Some typical values of the forbidden gap are 8.1 eV for YPO4, 0 eV for CeORuP, 1.54 eV for Ga0.2In0.8P and 2.0 eV for MgGeP2.